| composition | thermal conductivity [W/(m K)], experimental |
|---|---|
| B4C (ceramic, 303 to 373 K) | 28 |
| Ge (373 K) | 46 |
| Mg2SiO4 (1073 K) | 1.68 |
| CaMg(CO3)2 (R-3, dolomite) | 5.5 |
| Ba2NaNb5O15 | 3.5 |
| As2S3 (amorphous) | 0.36 |
| Tm (P63/mmc, hcp, 298 K) | 16.9 |
| Y2O3 (ceramic, 298 K) | 13 |
| Co (1600 K) | 46 |
| Si3N4 (P63/m, ceramic, β, dense, Y2O3 additive, capsule-HIPed at 2073 K) | 72 |
| AlN (P63mc, ceramic, wurtzite, spark plasma sintered, no graphene oxide added) | 92.5 |
| Al (grade labelled 28) | 222 |
| CrN (zero porosity, 293 K) | 11.9 |
| Na0.03Sn0.965Se (polycrystal, lattice part, 783 K) | 0.07 |
| Zn (573 K) | 102.1 |
| Bi2Te3 (1.1e+19 carriers per cm³, tetradymite-type, p-type, total, in the basal plane, 300 K) | 2.01 |
| UO2 (2000 K) | 2.7 |
| MoSi2 (813 K) | 22.2 |
| ZnS (polycrystal, CVD, standard grade, 296 K) | 17 |
| SiC (ceramic, sintered) | 100 |
| MgO (periclase, 1273 K) | 5.86 |
| La3Te4 (Th3P4 type, lattice part, electronic part subtracted by Wiedemann-Franz law, stoichiometric composition inferred from conductivity series, 300 K) | 2.8 |
| Tl9BiTe6 (tetragonal, 298 K) | 0.5 |
| Ni (commercially pure, 293 K) | 82.9 |
| Zr (polycrystal, 298 K) | 22.4 |
| HgSe (n-type, 2.1e17 cm-3 at 4.2 K, 150 K) | 4.4 |
| NaAl11O17 (polycrystal, beta alumina, 300 K) | 3 |
| Ba(Mg0.3333Ta0.6667)O3 (complex perovskite, 1373 K) | 2.5 |
| Sn (commercially pure, 298 K) | 60.7 |
| Tl (hexagonal, 293 K) | 49 |
| Mo (electrode-grade molybdenum, 1273 K) | 103 |
| BN (ceramic, parallel to hot-pressing direction, 1273 K) | 12.1 |